Measured properties

compound	density (experimental) [g/cm³]
Cr0.5Li1.5VO4 (Fd-3m, spinel)	3.65
CsI	4.5
B (amorphous, rods, about 99 wt% boron)	2.354
Fe0.938Si0.062 (3.2 wt% Si, grain-oriented alloy)	7.65
LiNbO3 (trigonal, 3m)	4.7
CuO (tenorite)	6.5
CaMgSi2O6 (C2/c, diopside (clinopyroxene))	3.279
CrF3 (288 to 298 K)	3.8
Hg (solid, 85 K)	14.382
Mn7(AsO4)2(OH)8 (P21/c, allactite, from X-ray cell)	3.94
Li0.25Sm0.75Mg0.25Ti0.75O3 (Pnma, perovskite, theoretical density from crystal structure)	5.97
Cs (293 K)	1.878
OsO4 (monoclinic, 298 K)	5.1
SnI4 (cubic, 273 K)	4.473
MgSiO3 (Pnma, bridgmanite, GdFeO3-type perovskite)	4.1
W (bcc, marked uncertain, 298 K)	19.35
PuO (cubic, 298 K)	14
SrI2(H2O)6	2.67
KAlSiO4 (kalsilite)	2.6
Nd4InSbSe9 (tetragonal, X-ray density from lattice parameters)	6.351
B (β-rhombohedral, grown with PBr3, under 0.1 wt% P)	2.36
Nb2O5	4.5
Na2B4O7(H2O)10 (C2/c, borax, 293 K)	1.715
FePO4(H2O)2 (P21/c, phosphosiderite)	2.76